Laboratory data

formula, source, activation energy of ionic conduction [kJ/mol]
"LiCl(H2O) (on cooling, for Li)", experimental, 74
"K0.95Na0.05AlSi3O8 (powder, adularia, cold-pressed powder, 10 kHz, ionic mechanism favoured but not proven, 673 to 1173 K)", experimental, 79
"Li0.8Sc0.9Nb0.1O2 (ceramic, total conductivity, bulk plus grain boundary, for Li)", experimental, 85
"LiCl (intrinsic, for Li, 673 to 823 K)", experimental, 137
"(ZrO2)0.92(Yb2O3)0.08 (ceramic, cubic, for O)", experimental, 80
"Na3.9Sm0.6P0.3Si2.7O9 (ceramic, Na5SmSi4O12 type (N5), grain conductivity, unimplanted glass-ceramic, for Na, 298 to 623 K)", experimental, 18
"La9.67Si5.5Al0.5O26.25 (P63/m, ceramic, apatite, 93.8% dense, for O)", experimental, 63
"Zr0.85Nd0.3O2.15 (15 mol% Nd2O3, for O)", experimental, 104
"TlAl11O17 (β-alumina, approximate value, for Tl)", experimental, 35
"Li9.81Sn0.81P2.19S12 (LGPS type, for Li)", experimental, 24
"Na3.9Gd0.6P0.3Si2.7O9 (ceramic, N5-type (Na5YSi4O12 type), grain conductivity in glass-ceramic, for Na)", experimental, 23